According to lab measurements, Al2Be3Si6O18 (P6/mcc, at 589 nm, beryl, typical natural beryl, in the basal plane) has a refractive index of 1.58. According to lab measurements, KAlSi3O8 (at 589 nm, microcline, least principal value) has a refractive index of 1.514. According to lab measurements, MgO (at 3000 nm) has a refractive index of 1.692. In the laboratory, (NH4)2Fe(SO4)2(H2O)6 (P21/c, at 589 nm, mohrite, least principal value) shows a refractive index of 1.486. In the laboratory, MgF2 (at 2000 nm, tetragonal, along c) shows a refractive index of 1.379. According to lab measurements, GaSb (at 826.6 nm, 300 K) has a refractive index of 4.388. In the laboratory, BaTiO3 (at 2128.4 nm, tetragonal, melt-grown, along c, 298 K) shows a refractive index of 2.2593. In the laboratory, KAlSi3O8 (at 589 nm, orthoclase, mean of the principal indices) shows a refractive index of 1.523. In the laboratory, SrSO4 (at 589 nm, celestine, least principal value, 293 K) shows a refractive index of 1.622. In the laboratory, Si (film, at 600 nm, polycrystalline, approximate) shows a refractive index of 4.1. According to lab measurements, CuInS2 (at 2000 nm, in the basal plane) has a refractive index of 2.602. In the laboratory, CuO (at 589 nm, 298 K) shows a refractive index of 2.63. According to lab measurements, H2O (crystalline ice, at terahertz frequencies, fit constant over frequency) has a refractive index of 1.79. According to lab measurements, Al2Si4O10(OH)2 (at 589 nm, pyrophyllite, single listed value for anisotropic crystal) has a refractive index of 1.59. In the laboratory, ZnGeP2 (at 2000 nm, wavelength approximate, in the basal plane) shows a refractive index of 3.149. According to lab measurements, Ca4Al2O7(H2O)12 (at 589 nm, least principal value) has a refractive index of 1.506. In the laboratory, SiO2 (amorphous, film, LPCVD from TEOS + O2 at 700 C) shows a refractive index of 1.46. According to lab measurements, Y3Al5O12 (Ia-3d, at 589 nm, garnet, synthetic) has a refractive index of 1.833. According to lab measurements, (NH4)2Mg(CrO4)2(H2O)6 (at 671 nm, monoclinic, least principal value) has a refractive index of 1.6248. According to lab measurements, Ce(SO4)2(H2O)4 (orange form, greatest principal value) has a refractive index of 1.784. According to lab measurements, Na12Ca3Fe2(Si6O18)2 (Pnnm, at 589 nm, imandrite, greatest principal value) has a refractive index of 1.612. According to lab measurements, MgO (polycrystal, at 5000 nm, pressed) has a refractive index of 1.6. In the laboratory, ZnO (film, sputtered at 30% oxygen in plasma gas) shows a refractive index of 2.01. In the laboratory, GaAs0.583P0.417 (polycrystal, at 2070 nm, Se- or Te-doped, n~1e18 cm-3, 300 K) shows a refractive index of 3.19. According to lab measurements, CsBr (Tl-activated) has a refractive index of 1.7. According to lab measurements, K8H6(SO4)7 (at 589 nm, misenite, middle principal value) has a refractive index of 1.48. In the laboratory, K2La(NO3)5(H2O)2 (at 1050 nm, middle principal value) shows a refractive index of 1.5269. According to lab measurements, ZnSe (at 633 nm, cubic, point group -43m) has a refractive index of 2.6. In the laboratory, NH4H2AsO4 (in the basal plane) shows a refractive index of 1.58. According to lab measurements, NH4H2PO4 (at 750 nm, in the basal plane) has a refractive index of 1.5187. In the laboratory, FeSO4(H2O)7 (P21/c, at 589 nm, melanterite, least principal value) shows a refractive index of 1.47. According to lab measurements, Ag (film, at 4370 nm, chemically deposited, 298 K) has a refractive index of 4.34.